Laboratory data

formula, source, longitudinal speed of sound [m/s]
"Ni (unmagnetised, hard, 293 K)", experimental, 5814
"InAs0.91Sb0.09 (from longitudinal threshold on (100) surface, along [011])", experimental, 4179
Mg (293 K), experimental, 5823
"Ni (isotropic, derived from tabulated elastic moduli)", experimental, 5814
"SnSe (along b, 300 K)", experimental, 2730
"UPt3 (hexagonal, along c)", experimental, 3860
Y3Al5O12 (along [100]), experimental, 8600
Cr (293 K), experimental, 6608
"Ni (fcc, along [100])", experimental, 5300
Pt (along [111]), experimental, 4242
"LiNbO3 (R3c, congruent composition, along c)", experimental, 7332.8
"NaAlSi3O8 (albite, isotropic average, natural mineral)", experimental, 6060